Nb5Si3 (β, tetragonal, along c) | measured | linear thermal expansion coefficient 4.6 10⁻⁶/K
Pb (500 K) | measured | linear thermal expansion coefficient 32 10⁻⁶/K
Th0.98U0.02O2 (Fm-3m, fluorite, 293 to 1623 K) | measured | linear thermal expansion coefficient 9.82 10⁻⁶/K
H2O (polycrystal, ice, freshwater ice, 233 to 273 K) | measured | linear thermal expansion coefficient 50 10⁻⁶/K
W (polycrystal, powder-metallurgical sheet, 300 to 1000 K) | measured | linear thermal expansion coefficient 4.47 10⁻⁶/K
BaTi4O9 (ceramic, approximate) | measured | linear thermal expansion coefficient 9.4 10⁻⁶/K
Cu (rounded to one significant figure) | measured | linear thermal expansion coefficient 20 10⁻⁶/K
Pb0.8Sn0.2Te (Fm-3m, NaCl type, 300 K) | measured | linear thermal expansion coefficient 20 10⁻⁶/K
PrBa0.9Ca0.1CoCuO5 (P4/mmm, ceramic, tetragonal double perovskite, oxygen content 5+delta, delta not stated; mean value in air-sintered sample, 298 to 1173 K) | measured | linear thermal expansion coefficient 16.7 10⁻⁶/K
Si3N4 (ceramic, commercial hot-pressed, nil porosity, 298 K) | measured | linear thermal expansion coefficient 2 10⁻⁶/K
Si3N4 (ceramic, commercial sintered ceramic, 298 to 1273 K) | measured | linear thermal expansion coefficient 3.4 10⁻⁶/K
SrSO4 (celestine, along b, 298 K) | measured | linear thermal expansion coefficient 18.5 10⁻⁶/K
Ti (hcp) | measured | linear thermal expansion coefficient 8.46 10⁻⁶/K
Mg (273 K) | measured | linear thermal expansion coefficient 26.5 10⁻⁶/K
HfV2O7 (cubic, above approximately 370 K) | measured | linear thermal expansion coefficient -7.2 10⁻⁶/K
ThO2 (273 to 1000 K) | measured | linear thermal expansion coefficient 9.14 10⁻⁶/K